Experimental results

By experiment, one obtains for CuCl2(H2O)2 (Pmna, C45) a density of 2.53 g/cm³.